Values from experiment

CuNdPbS3 (orthorhombic, calculated from lattice parameters) was studied experimentally, and its density equals 5.96 g/cm³.
UB4 (P4/mbm, UB4 type, directly measured, not X-ray) was studied experimentally, and its density equals 9.32 g/cm³.
CaCuSi4O10 (tetragonal) was studied experimentally, and its density equals 2.95 g/cm³.
As measured, Ca(H2PO4)2(H2O) (298 K) is found to have a density of 2.2 g/cm³.
KMg3AlSi3O10F2 (fluorphlogopite mica) was studied experimentally, and its density equals 2.9 g/cm³.
As measured, TlTeVO5 (Pna21, calculated from X-ray cell) is found to have a density of 6.103 g/cm³.
As measured, MoI2 (given as specific gravity) is found to have a density of 5.28 g/cm³.
As measured, SiO2 (quartz, specific gravity, milky quartz gemstone) is found to have a density of 2.65 g/cm³.
As measured, ZnS (F-43m, zincblende, natural dark brown, well crystallised) is found to have a density of 4.082 g/cm³.
Pb4Cu4Cl8(OH)8(H2O) (cumengite) was studied experimentally, and its density equals 4.67 g/cm³.
As measured, MnCl2 (scacchite) is found to have a density of 2.98 g/cm³.
CuFeS2 (I-42d, chalcopyrite) was studied experimentally, and its density equals 4.2 g/cm³.
As measured, NaSb5O8 (P-1) is found to have a density of 5.36 g/cm³.
LiI (Eu-doped scintillator) was studied experimentally, and its density equals 4.1 g/cm³.
MgSO4(H2O)1 (kieserite, calculated from X-ray cell) was studied experimentally, and its density equals 2.571 g/cm³.
As measured, Ca1.5Pr0.5MnO4 (tetragonal) is found to have a density of 4.85 g/cm³.
As measured, Bi12SiO20 (I23, sellenite) is found to have a density of 9.194 g/cm³.
Al2O3 (rounded value) was studied experimentally, and its density equals 4 g/cm³.
As measured, CoCl2(H2O)6 (C2/m) is found to have a density of 1.924 g/cm³.
PbSe (Fm-3m, rock-salt) was studied experimentally, and its density equals 8.27 g/cm³.
Cu2BaSnS4 (trigonal, calculated from X-ray cell) was studied experimentally, and its density equals 4.574 g/cm³.
As measured, In2Te3 (F-43m, sphalerite, high-temperature form) is found to have a density of 5.8 g/cm³.
As measured, Ni3(AsO4)2(H2O)8 (annabergite) is found to have a density of 3.1 g/cm³.
MgSn(OH)6 (Pn-3, schoenfliesite, X-ray density) was studied experimentally, and its density equals 3.483 g/cm³.